Experimental results

In the laboratory, KAl3Si3O11 (powder, dehydroxylated muscovite, natural muscovite heated to 1095 °C, near structural breakdown) shows a unit cell of a = 5.155 Å, b = 8.82 Å, c = 20.205 Å.
According to lab measurements, ZnS (F-43m, zincblende, 298 K) has a unit cell of a = 5.415 Å.
In the laboratory, CsCl0.7Br0.3 (Pm-3m, CsCl type, 298 K) shows a unit cell of a = 4.171 Å.
In the laboratory, Cs3Bi(NO2)6 (J2_1 or related) shows a unit cell of a = 11.19 Å.
According to lab measurements, SiP2O7 (cubic) has a unit cell of a = 7.475 Å.
In the laboratory, FeUO4 (orthorhombic Pbcn) shows a unit cell of a = 4.884 Å, b = 11.933 Å, c = 5.107 Å.
In the laboratory, Mn(UO2)2V2O8(H2O)4 (fritzscheite) shows a unit cell of a = 10.59 Å, b = 8.25 Å, c = 15.54 Å.
In the laboratory, ThSi2 (I41/amd, α-ThSi2 type) shows a unit cell of a = 4.125 Å.
According to lab measurements, Mn(OH)1.5Cl0.5 (α, CdI2 type) has a unit cell of a = 3.37 Å, c = 5.55 Å.
According to lab measurements, Cu (fcc) has a unit cell of a = 3.59 Å.
According to lab measurements, ErOs2 (P63/mmc, MgZn2 type (C14)) has a unit cell of a = 5.291 Å, c = 8.755 Å.
In the laboratory, PbBiSe2 (tetragonal) shows a unit cell of a = 5.26 Å, c = 3.84 Å.
According to lab measurements, TiN (Fm-3m, film, NaCl type, normal to film, 5.7 GPa compressive residual stress) has a unit cell of a = 4.252 Å.
In the laboratory, Ti (hex) shows a unit cell of a = 2.95 Å.
According to lab measurements, HoRh (Pm-3m, B2) has a unit cell of a = 3.388 Å.
According to lab measurements, Zn(OH)2 (ε, orthorhombic) has a unit cell of a = 8.53 Å, b = 5.16 Å, c = 4.92 Å.
According to lab measurements, FeS (MnP type, 463 K) has a unit cell of a = 5.825 Å, b = 3.466 Å, c = 6.003 Å.
In the laboratory, CsLaGeS4 (orthorhombic) shows a unit cell of a = 6.609 Å, b = 6.797 Å, c = 17.744 Å.
In the laboratory, HgBa2CaCu2O6 (tetragonal Hg-1212) shows a unit cell of c = 12.7 Å.
In the laboratory, Cu((UO2)(PO4))2(H2O)8 (I4/mmm, torbernite) shows a unit cell of a = 7.06 Å, c = 20.5 Å.
According to lab measurements, PbBi4Te7 (superstructure-III, hexagonal) has a unit cell of a = 4.44 Å, c = 107.4 Å.
In the laboratory, ZnSnP2 (I-42d, chalcopyrite, ordered) shows a unit cell of a = 5.651 Å, c = 11.302 Å.
In the laboratory, Y2O3 (Ia-3, D5_3 (bixbyite type)) shows a unit cell of a = 10.62 Å.
According to lab measurements, Nb0.7V0.3 (arc-melted, annealed) has a unit cell of a = 3.24 Å.